As measured, CdTe (zincblende) is found to have a refractive index of 2.7. GaP (at 514.5 nm) was studied experimentally, and its refractive index equals 3.66. Al (film, at 6000 nm, 298 K) was studied experimentally, and its refractive index equals 10.8. As measured, MgF2 (at 1050 nm, in the basal plane) is found to have a refractive index of 1.373. As measured, SiO2 (amorphous, film, thermal oxide grown in dry O2 with 2% HCl at 900 C, about 40-50 nm thick) is found to have a refractive index of 1.49. As measured, K2Zn(CN)4 (red light) is found to have a refractive index of 1.4065. As measured, ZnS (F-43m, zincblende, n0) is found to have a refractive index of 2.36. Si3N4 (amorphous, at 436 nm) was studied experimentally, and its refractive index equals 2.06. Ca3Cr2(SiO4)0.91(OH)8.36 (powder, at 589 nm, hydrogarnet) was studied experimentally, and its refractive index equals 1.751. C (Fd-3m, diamond, yellow light) was studied experimentally, and its refractive index equals 2.4176. As measured, Al2(PO4)(OH)3 (C2/m, at 589 nm, augelite, least principal value) is found to have a refractive index of 1.5736. Tl2Pu(NO3)6 (at 589 nm, middle principal value) was studied experimentally, and its refractive index equals 1.721.